{"formula": "Ca3Sr2Nb2TiO12 (ceramic, at 3.5 GHz)", "source": "measured", "static permittivity": 54}
{"formula": "Pr0.5Gd0.5TiNbO6 (ceramic, at microwave frequency)", "source": "measured", "static permittivity": 45.9}
{"formula": "Ag3AsS3 (proustite, clamped, at 20 MHz, in the basal plane, 298 K)", "source": "measured", "static permittivity": 14.5}
{"formula": "TiO2 (P42/mnm, film, rutile, approximate, ALD film in MIM capacitor with RuO2 bottom electrode)", "source": "measured", "static permittivity": 140}
{"formula": "Si (typical substrate material)", "source": "measured", "static permittivity": 12}
{"formula": "NaCl (at 1592 Hz, along [110], 300 K)", "source": "measured", "static permittivity": 5.8881}
{"formula": "Sr(In0.5Nb0.5)O3 (ceramic, at microwave frequency)", "source": "measured", "static permittivity": 26}
{"formula": "BaLa4Ti4O15 (ceramic, cation-deficient hexagonal perovskite, grain-oriented (textured, [001]) ceramic, microwave frequency)", "source": "measured", "static permittivity": 53}